Laboratory data

Experiment gives GaAs (at 1 MHz, 298 K) a static permittivity of 13. Experiment gives Hf0.45Zr0.55O2 (film, approximate, thin film, 1 kHz, oxygen vacancy content tuned near morphotropic phase boundary) a static permittivity of 67. Experiment gives Tb2O3 (polycrystal, 298 K) a static permittivity of 13. Experiments find that Pb0.83Sn0.17Te (approximate, 77 K) has a static permittivity of 560. Experiment gives Sr4Ti3O10 (ceramic, microwave frequency) a static permittivity of 76. Experiment gives Ca2GaTaO6 (complex perovskite, at microwave frequency) a static permittivity of 25. Experiments find that PbIn0.135Mg0.1367Nb0.4083Ti0.32O3 (rhombohedral, poled along [001], multidomain 4mm, along [001], 298 K) has a static permittivity of 6700. Experiments find that Bi0.47Na0.47Ba0.06TiO3 (ceramic) has a static permittivity of 400. Experiment gives CdS (in the basal plane) a static permittivity of 9.4. Experiment gives SiO2 (α-quartz, constant strain, in the basal plane) a static permittivity of 4.4. Experiment gives H2O (ice, 271 K) a static permittivity of 94. Experiments find that ZnS (hexagonal (6mm), clamped, in the basal plane) has a static permittivity of 8.7.